{"formula": "CaAl4Si2O10(OH)2 (margarite, 298 K)", "source": "measured", "formation enthalpy [kJ/mol]": -6220}
{"formula": "InCl (298.15 K)", "source": "measured", "formation enthalpy [kJ/mol]": -186}